Laboratory data

compound, source, density [g/cm³]
"Ba0.99Eu0.01Al3Si4N9 (monoclinic, calculated from lattice parameters)", measured, 3.808
InI, measured, 5.32
"RuSb2 (Pnnm, loellingite, 298 K)", measured, 9.063
"TlCl (Fm-3m, NaCl structure)", measured, 6.37
"UO4(H2O)4 (studtite, synthetic, measured specific gravity)", measured, 3.58
K4Fe(CN)6(H2O)3 (85 K), measured, 1.8988
SiO2 (low quartz), measured, 2.653
"MoSe2 (hexagonal, 298 K)", measured, 6.9
(Na2O)6(P2O5)(V2O5)7(MoO3)11(H2O)44 (printed as specific gravity), measured, 2.5446
UPt3 (hexagonal), measured, 19.4
"PbMoO4 (wulfenite, specific gravity of mineral, approximate)", measured, 6.8
"KLi2BO3 (Pnma, directly measured density)", measured, 2.2
Y3Al5O12 (Pr-doped), measured, 4.56
Li5SiN3 (cubic), measured, 2.21
Al2SiO5 (andalusite), measured, 3.092
"Ni3S2 (R32, heazlewoodite)", measured, 5.82
"FeTiO3 (R-3, ilmenite)", measured, 4.72
"Ba2Sb (I4/mmm, La2Sb type)", measured, 5.23
"Ag0.93Cu1.07S (Cmcm, stromeyerite (form III, orthorhombic), 298 K)", measured, 6.194
Ta (heat-exchanger construction material), measured, 16.6
W2C (X-ray (theoretical) density), measured, 17.34
"La0.85Al0.15FeO3 (powder, X-ray cell density)", measured, 6.1893
Na2SnF6 (tetragonal), measured, 3.64
"KFe2(PO4)2(OH)(H2O)2 (P21/c, leucophosphite)", measured, 2.948